Laboratory data

- Fe (conductivity, rounded to one figure): resistivity (experimental) 10 μΩ cm